The valence and conduction bands of Rh2S3 are separated by 0.8 eV.

The band gap of CaRh2 is 0 eV, as it is metallic.